Experimental results

CaSO4(H2O)2 (gypsum, mineral specific gravity) | experimental | density 2.3 g/cm³